Laboratory data

| formula | isomer shift [mm/s], measured |
|---|---|
| Fe2O3 (γ (spinel), relative to Fe metal, tetrahedral A site, for Fe, 298 K) | 0.27 |
| Fe9O3(Si6O17)(OH)5 (P21/c, deerite, vs alpha-Fe; Fe3+ doublet; natural sample, minor Mg, Al, for Fe, 375 K) | 0.56 |
| Na4XeO6 (129Xe, relative to elemental Xe absorber, for Xe) | -0.19 |
| TlFe(SO4)2(H2O)12 (relative to Fe metal, for Fe, 87 K) | 0.47 |
| SnF4 (relative to α-Sn, for Sn) | -2.5 |
| Fe0.33NbS2 (relative to Fe metal, for Fe, 78 K) | 0.79 |
| (Al0.96Fe0.03Mn0.01)2SiO5 (andalusite, relative to Fe; octahedral Fe3+, for Fe, 298 K) | 0.34 |
| Te(OH)6 (against 125I/Cu, at liquid nitrogen temperature, for Te) | -1.19 |
| K4Fe(CN)6(H2O)3 (57Fe, against alpha-Fe at 300 K, for Fe) | -0.042 |
| Fe2O3 (hematite, Fe3+, against metallic iron, possibly slightly Nb-doped, for Fe, 298 K) | 0.304 |
| InSb (relative to 121Sb in SnO2, for Sb, 80 K) | -8.15 |
| Eu2O3 (powder, cubic, vs EuF3, for Eu, 298 K) | 1.037 |
| EuY2S4 (151Eu, Eu2+, against Eu2O3, for Eu, 298 K) | -13.6 |
| SbSeI (relative to BaSnO3 source, for Sb, 4.2 K) | -14.9 |
| KFeF4 (crystalline, relative to metallic iron at 300 K, for Fe) | 0.45 |
| Fe0.26TaS2 (relative to Fe metal, for Fe, 300 K) | 0.82 |